Reported measurements

compound, source, refractive index
"Mg3B2(OH)6(PO4)2(H2O)6 (at 589 nm, lueneburgite, New Mexico specimen, greatest principal value)", lab-measured, 1.548
"Na2B4O7(H2O)10 (at 589 nm, borax, middle principal value)", lab-measured, 1.47